Copper gallium ditelluride (CuGaTe2) possesses an energy gap of around 1.23 eV.

Zirconium tritelluride (ZrTe3) has no energy gap: it is a metal.

How wide is the energy gap in Ag2SnTe3? It's 0.08 eV.

The energy gap in rubidium telluride (Rb2Te) amounts to 3.3 eV.